Values from experiment

compound & method & Schottky barrier for holes [eV] \\
\hline
GaP (with Au) & experiment & 0.96 \\